| Compound | $E_g$ (eV) |
|---|---|
| YCoC | 0 |
| LiC₁₂ | 0 |